Reported measurements

[lab-measured] Cu2O: band gap = 2.16 eV
[lab-measured] Cd2Ta2O7: band gap = 3.35 eV
[lab-measured] SrS (Fm-3m, rock salt): band gap = 4.3 eV
[lab-measured] Ga0.12Bi1.8Fe1.08SbO7 (Fd-3m, pyrochlore): band gap = 1.9 eV
[lab-measured] Sr3GeSb2Se8 (orthorhombic): band gap = 0.75 eV
[lab-measured] NaCl (Fm-3m, rock-salt, approximate): band gap = 8.5 eV
[lab-measured] Bi0.82Sb0.18 (thermal gap, from low-temperature resistance, resistance vs temperature): band gap = 0.01 eV
[lab-measured] InAs (F-43m, zinc blende, conduction band minimum at Gamma, 300 K): band gap = 0.36 eV
[lab-measured] NaI (direct): band gap = 5.9 eV
[lab-measured] InP (direct): band gap = 1.4 eV
[lab-measured] Ce3Cl(SiS4)2 (monoclinic): band gap = 2.77 eV
[lab-measured] Ga0.44In0.56As (film, direct, epitaxial single crystal on (100) GaAs, n = 1e17 to 1e18 cm-3, electroreflectance, 300 K): band gap = 0.68 eV
[lab-measured] BaCuTeF (P4/nmm, bulk sample, 298 K): band gap = 2.3 eV
[lab-measured] Cd0.3Hg0.7Te: band gap = 0.26 eV
[lab-measured] B (Pnnm, γ (orthorhombic)): band gap = 2.1 eV
[lab-measured] GaAs (n-type, approximate): band gap = 1.44 eV